Laboratory data

By experiment, one obtains for Ca2Fe2O5 (Pcmn setting) a unit cell of a = 5.6 Å, b = 14.77 Å, c = 5.43 Å.
Measurements on BiFeO3 (R3c, rhombohedrally distorted perovskite, hexagonal setting) yield a unit cell of a = 5.58 Å, c = 13.87 Å.
By experiment, one obtains for Ni74.7P2.5Sn22.8 (Fm-3m, Ni3Sn HT, BiF3 type, composition by EDX/WDS, annealed at 850 C) a unit cell of a = 5.85 Å.
By experiment, one obtains for Nd2S3 (orthorhombic) a unit cell of a = 7.44 Å, b = 4.03 Å.
By experiment, one obtains for Fe3(AsO4)2(H2O)8 (parasymplesite) a unit cell of a = 10.25 Å, b = 13.48 Å.
Measurements on MgCe (Pm-3m, CsCl type) yield a unit cell of a = 3.9 Å.
By experiment, one obtains for TmH3 (hexagonal) a unit cell of a = 3.6 Å, c = 6.49 Å.
Measurements on TiB2 (hexagonal) yield a unit cell of a = 3 Å, c = 3.2 Å.
Measurements on KCa4Si8O20F(H2O)8 (P4/mnc, apophyllite) yield a unit cell of a = 9 Å, c = 15.8 Å.
Measurements on Mg (P63/mmc, hcp) yield a unit cell of a = 3.21 Å, c = 5.21 Å.
By experiment, one obtains for La0.6Sr0.4FeO2.962 (powder, rhombohedral, air-quenched from 900 C, hexagonal axes, 298 K) a unit cell of a = 5.53 Å, c = 13.47 Å.
By experiment, one obtains for Pb9As13S28 (liveingite, monoclinic) a unit cell of c = 7.91 Å.
Measurements on SrAl0.5YSi3.5O0.5N6.5 (hexagonal, Eu2+ doped) yield a unit cell of a = 6.04 Å.
By experiment, one obtains for UGeS (P4/nmm, powder, PbFCl type) a unit cell of a = 3.82 Å, c = 8.32 Å.
By experiment, one obtains for BaB2O4 (R-3c, alpha) a unit cell of a = 7.24 Å, c = 39.19 Å.
Measurements on CsCoCl3 (P63/mmc, hexagonal, CsNiCl3 type) yield a unit cell of a = 7.19 Å, c = 6.03 Å.